Experimental results

Researchers measured FeCO3 (siderite) and found that its formation enthalpy is -749.7 kJ/mol.

Researchers measured TiN (Fm-3m, NaCl type, 298 K) and found that its formation enthalpy is -336 kJ/mol.

When CdI2 (α (C6), 298 K) is measured, the formation enthalpy is -200.7 kJ/mol.

When B2O3 (298.15 K) is measured, the formation enthalpy is -1273.5 kJ/mol.